Laboratory data

composition & method & diffusion prefactor D0 [cm²/s] \\
\hline
NaCl (for Na, 623 to 823 K) & experiment & 1.6e-06 \\
Ar (solid, for Ar, 79 K) & experiment & 45 \\
Ni0.983W0.017 (for W, 1373 to 1568 K) & experiment & 2.2 \\
Al0.9931Cu0.0069 (polycrystal, for Zn, 714 to 894 K) & experiment & 0.13 \\
InAs (for Sn, 873 to 1173 K) & experiment & 1.49e-06 \\
Cu (fcc, for Cu, 971 to 1334 K) & experiment & 0.78 \\
SiO2 (amorphous, for H2) & experiment & 7.2e-05 \\
Y2O3 (chemical diffusion, oxidation of substoichiometric oxide in air, for O) & experiment & 6.06e-06 \\
Pb (225 C to melting point, for Cu) & experiment & 0.0079 \\
Be (P63/mmc, hcp, for Be, in the basal plane, 833 to 1321 K) & experiment & 0.52 \\
Al (for H, 843 to 903 K) & experiment & 0.02 \\
Li (polycrystal, 92.5% purity, for Na, 325 to 449 K) & experiment & 0.41 \\
FeTiO3 (ilmenite, implanted gas, for Ar, 1273 K) & experiment & 1e-10 \\
Ta (bcc, dilute limit, for D) & experiment & 0.00038 \\
Pd (Fm-3m, fcc, for D) & experiment & 0.0067 \\
Ge (for O) & experiment & 0.4 \\
In (below 155 C, for In) & experiment & 1.02 \\
Y2O3 (polycrystal, for Y, 1673 to 2073 K) & experiment & 0.000241 \\
V (Im-3m, bcc, for N) & experiment & 0.05021 \\
CsBr (Pm-3m, CsCl structure, for Cs, 593 to 823 K) & experiment & 15 \\
CdTe (Te saturation, for In, 928 to 973 K) & experiment & 0.009 \\
Th (for Th) & experiment & 0.1 \\
Cu0.747Zn0.253 (for Cu, 1043 to 1193 K) & experiment & 0.067 \\
Cu (for H) & experiment & 0.00196 \\